Experimental results

Task: give the experimental result for Sr(Mn0.5Re0.5)O3 (Fm-3m, (NH4)3FeF6 type).
Answer: unit cell a = 8.01 Å